Reported measurements

## Y2Co17 (hexagonal)
Measured results
magnetic order: ferromagnetic

## YBa2Cu3O6 (moments on Cu(2) sites only, 1.3 K)
Measured results
magnetic order: antiferromagnetic

## Mn3GaC (antiperovskite, collinear, low-temperature phase)
Measured results
magnetic order: antiferromagnetic

## Sr2FeReO6 (double perovskite)
Measured results
magnetic order: ferrimagnetic

## Cr (spin-density wave, incommensurate)
Measured results
magnetic order: antiferromagnetic

## UOTe
Measured results
magnetic order: antiferromagnetic

## ErRh4B4 (reentrant superconductor, ferromagnetic below lower critical temperature)
Measured results
magnetic order: ferromagnetic

## Yb3Fe5O12 (garnet)
Measured results
magnetic order: ferrimagnetic

## GdPd3
Measured results
magnetic order: antiferromagnetic

## DyRu4P12 (Im-3, filled skutterudite)
Measured results
magnetic order: antiferromagnetic

## Co3Sn2S2
Measured results
magnetic order: ferromagnetic

## GdIn3
Measured results
magnetic order: antiferromagnetic

## Fe3Si2O5(OH)4 (powder, greenalite, natural mineral, ideal formula, moments in sheet planes)
Measured results
magnetic order: antiferromagnetic

## NdVO3 (distorted perovskite, C-type V order, weak ferromagnetic component)
Measured results
magnetic order: antiferromagnetic

## Sr2CoOsO6 (double perovskite, canted)
Measured results
magnetic order: antiferromagnetic

## TmRh4B4 (zero field; ferromagnetic above about 0.3 T)
Measured results
magnetic order: antiferromagnetic